{"formula": "CeAl (orthorhombic)", "source": "measured", "unit cell": "a = 9.29 Å, b = 7.7 Å, c = 5.77 Å"}
{"formula": "Al2(UO2)3(PO4)2(OH)6(H2O)10 (phuralumite, monoclinic)", "source": "measured", "unit cell": "c = 9.428 Å"}
{"formula": "U (Im-3m, γ, bcc, 1078 K)", "source": "measured", "unit cell": "a = 3.534 Å"}
{"formula": "Ca3Bi(PO4)3 (I-43d, powder, eulytite)", "source": "measured", "unit cell": "a = 9.978 Å"}
{"formula": "Fe0.953O (wustite, defect rock salt)", "source": "measured", "unit cell": "a = 4.309 Å"}
{"formula": "SiO2 (tridymite, hexagonal high-temperature form)", "source": "measured", "unit cell": "a = 5.03 Å, c = 8.22 Å"}
{"formula": "La10Si5.5Al0.5O26.75 (P63/m, ceramic, apatite, 298 K)", "source": "measured", "unit cell": "a = 9.716 Å, c = 7.212 Å"}
{"formula": "Mn (complex cubic)", "source": "measured", "unit cell": "a = 8.894 Å"}